Measured properties

- F2O2 (solid): melting point (measured) -154 °C
- Na2CO3: melting point (measured) 852 °C
- Ag0.899Pd0.101 (melting point or solidus): melting point (measured) 1000 °C
- HfO2: melting point (measured) 2810 °C
- Pb19As26S58 (rathite II, incongruent): melting point (measured) 474 °C
- FeAl (ordered body centered cubic): melting point (measured) 1250 °C
- CaCl2: melting point (measured) 780 °C
- POI3: melting point (measured) 53 °C
- AsSb2S2 (possibly congruent): melting point (measured) 535 °C
- Tb: melting point (measured) 1359 °C
- Cu2CdSnSe4 (tetragonal, incongruent): melting point (measured) 780 °C
- Cd2SnS4 (incongruent; compound's existence disputed): melting point (measured) 785 °C
- K3CrCl6: melting point (measured) 835 °C
- HfB2 (hexagonal): melting point (measured) 3250 °C
- Tb3Ga5O12: melting point (measured) 1725 °C
- Al6Si2O13 (mullite, incongruent, approximate): melting point (measured) 1828 °C